Task: give the experimental result for SiHFCl2.
Answer: melting point -149.1 °C

Task: give the experimental result for Sr (bcc).
Answer: melting point 769 °C

Task: give the experimental result for Ag0.879Pt0.121.
Answer: melting point 1080 °C

Q: What melting point has been measured for Sn2SI2 (incongruent)?
A: 414 °C.

Q: What melting point has been measured for Zn?
A: 419.6 °C.

Task: give the experimental result for NpI3.
Answer: melting point 767 °C

Task: give the experimental result for B4C (R-3m).
Answer: melting point 2400 °C

Q: What melting point has been measured for KH2AsO4 (tetragonal)?
A: 288 °C.

Q: What melting point has been measured for Y3Al5O12 (Ia-3d, garnet)?
A: 2000 °C.

Q: What melting point has been measured for Kr (solid, at 0.73 bar)?
A: -157.21 °C.

Q: What melting point has been measured for LiCdBO3 (P6/m, β, hexagonal)?
A: 835 °C.

Q: What melting point has been measured for KMg3AlSi3O10F2 (phlogopite)?
A: 1397 °C.

Q: What melting point has been measured for SF6?
A: -50.2 °C.

Task: give the experimental result for As2Te3.
Answer: melting point 375 °C

Q: What melting point has been measured for W5Si3 (I4/mcm, W5Si3-type, D8m)?
A: 2370 °C.

Task: give the experimental result for Pt0.949Ir0.051 (liquidus, 5 wt% Ir).
Answer: melting point 1795 °C